[experimental] Ga2O3 (298 K): formation enthalpy = -259.9 kcal/mol